In the laboratory, Ni (1500 K) shows a thermal conductivity of 83 W/(m K).
According to lab measurements, Mn has a thermal conductivity of 7.81 W/(m K).
In the laboratory, Mo (273 K) shows a thermal conductivity of 135 W/(m K).
In the laboratory, Au (273 K) shows a thermal conductivity of 292 W/(m K).
According to lab measurements, MgO (crystalline state, 973 K) has a thermal conductivity of 7.61 W/(m K).
According to lab measurements, U (Cmcm, α, 589 K) has a thermal conductivity of 30.28 W/(m K).
According to lab measurements, TiO2 (polycrystal, 1000 K) has a thermal conductivity of 3.5 W/(m K).
According to lab measurements, Ta (3000 K) has a thermal conductivity of 67 W/(m K).
According to lab measurements, K (293 K) has a thermal conductivity of 103 W/(m K).
According to lab measurements, Mn (500 K) has a thermal conductivity of 9 W/(m K).
In the laboratory, Cu0.7Zn0.3 (brass, Cu 70% Zn 30%, 573.2 K) shows a thermal conductivity of 146 W/(m K).
According to lab measurements, C (diamond, 298 K) has a thermal conductivity of 2310 W/(m K).
According to lab measurements, Cu (film, electrodeposited coating) has a thermal conductivity of 403 W/(m K).
In the laboratory, Al2O3 (ceramic, 99.9% Al2O3, translucent, 1073 K) shows a thermal conductivity of 6.3 W/(m K).
According to lab measurements, TiO1.1 (300 to 1100 K) has a thermal conductivity of 2.61 W/(m K).
In the laboratory, ZrO2 (ceramic, monoclinic, 773 K) shows a thermal conductivity of 3.8 W/(m K).